MnCO3 (R-3c, at 589 nm, rhodochrosite, in the basal plane) by measurement -> refractive index 1.816
PbS (at 1900 nm) by measurement -> refractive index 4.24
KNO3 (at 589 nm, greatest principal value) by measurement -> refractive index 1.507
SrMoO4 (at 589 nm, tetragonal) by measurement -> refractive index 1.91